Reported measurements

When Bi2Sr2CaCu2O8 (2212, oxygen content nominal) is measured, the superconducting temperature is 80 K.
Researchers measured Sc0.21Zr0.21Nb0.21Rh0.185Pd0.185 (Pm-3m, CsCl-type) and found that its superconducting temperature is 8.1 K.
Researchers measured YBa2Cu3O6.5 and found that its superconducting temperature is 52 K.
When Hg (tetragonal) is measured, the superconducting temperature is 3.95 K.
Researchers measured Nb3Be2 (tetragonal) and found that its superconducting temperature is 2.3 K.
Researchers measured Ga (film, thin film) and found that its superconducting temperature is 8.4 K.
When Ag0.19Cd0.19Sn0.20Pb0.18Bi0.21Te1.03 (Fm-3m, NaCl-type) is measured, the superconducting temperature is 1 K.
Researchers measured C4KHg and found that its superconducting temperature is 0.72 K.
When SmO0.8F0.2FeAs is measured, the superconducting temperature is 54 K.
Researchers measured Th (α) and found that its superconducting temperature is 1.37 K.
When Nd0.41Er0.59Ba2Cu3O7 (O7-delta, delta unspecified; oxygenated at 460 °C) is measured, the superconducting temperature is 89 K.
Researchers measured Ir and found that its superconducting temperature is 0.1125 K.
Researchers measured Nb (film, cathodic arc film on MgO) and found that its superconducting temperature is 9.44 K.
Researchers measured Pa (very-high-purity, Van Arkel) and found that its superconducting temperature is 0.42 K.
Researchers measured Tc (P63/mmc, hcp) and found that its superconducting temperature is 7.73 K.
When HgBa2CaCu2O6 (tetragonal) is measured, the superconducting temperature is 128 K.